Values from experiment

Researchers measured ZnO (P63mc, film, wurtzite, direct, electrodeposited polycrystalline film, annealed, transmittance and reflectance) and found that its optical gap is 3.27 eV.
Researchers measured MgO (mostly optical values, may exceed electronic gap) and found that its optical gap is 8.0 eV.
Researchers measured LiInSe2 (as-grown, optical transmission, 80 K) and found that its optical gap is 3.04 eV.
When ZnO (film, oxygen-annealed PLD film, low carrier concentration, transmittance, 298 K) is measured, the optical gap is 3.24 eV.
Researchers measured ZnO (film, direct, E perpendicular to c, strained A-plane layer on sapphire grown at 650 C, polarized optical absorption, in the basal plane) and found that its optical gap is 3.32 eV.
When Rb2Te (film, optical absorption edge) is measured, the optical gap is 3.5 eV.
Researchers measured Zn0.78Co0.22O (P63mc, film, wurtzite, direct, transmittance spectrum fit) and found that its optical gap is 3.01 eV.
When NiO (film, sputtered at 19.4% O2, annealed in oxygen at 400 C, optical transmission) is measured, the optical gap is 3.84 eV.
Researchers measured Cs2TeI6 (Fm-3m, approximate, UV-visible diffuse reflectance) and found that its optical gap is 1.59 eV.
Researchers measured BaTiO3 (optical measurement) and found that its optical gap is 3.3 eV.
When CuSCN (β, p-type, absorption edge at 345 nm, diffuse reflectance) is measured, the optical gap is 3.6 eV.
Researchers measured BiOBr (powder, absorption edge, nanosheets 20-30 nm thick, UV-Vis diffuse reflectance, 298 K) and found that its optical gap is 2.78 eV.
When CdS (film, chemical bath deposited, vacuum annealed at 450 C) is measured, the optical gap is 2.42 eV.
When TlBr (threshold of indirect exciton absorption tail, optical absorption, 2 K) is measured, the optical gap is 2.65 eV.
Researchers measured Cu3N (powder, direct gap, Cu second phase present) and found that its optical gap is 1.48 eV.
Researchers measured ZnO (film, doped with 2% Al) and found that its optical gap is 3.33 eV.
Researchers measured LiB3O5 (absorption edge at 155 nm) and found that its optical gap is 8.0 eV.
When Ba0.5Sr0.5Nb2O6 (indirect, with tail to 2.6 eV, photoelectrolysis quantum efficiency) is measured, the optical gap is 3.4 eV.
Researchers measured TiO2 (I41/amd, film, anatase, undoped sputtered coating annealed at 600 C) and found that its optical gap is 3.15 eV.
When CdS (film, cubic, direct, annealed in N2 with CdCl2 at 380 C, Tauc plot from transmittance, 300 K) is measured, the optical gap is 2.27 eV.
Researchers measured CdS (film, buffer layer in solar cell, from quantum efficiency edge, quantum efficiency) and found that its optical gap is 2.42 eV.
When ZnSnO3 (film, degenerate n-type) is measured, the optical gap is 3.6 eV.
Researchers measured CdS (powder, direct, photoacoustic spectroscopy) and found that its optical gap is 2.39 eV.
When KSb5S8 (crystalline) is measured, the optical gap is 1.82 eV.